Measured properties

- MgF2 (at 579 nm, in the basal plane, 293 K): refractive index (measured) 1.4
- Fe2O3 (R-3c, at 589 nm, hematite, least principal value): refractive index (measured) 2.9
- PbCO3 (at 589 nm, cerussite, least principal value): refractive index (measured) 1.8
- Cr5Si3 (film, at 590.4 nm, polycrystalline film): refractive index (measured) 1.7